Laboratory data

- C (diamond, bulk): Young's modulus (experimental) 1100 GPa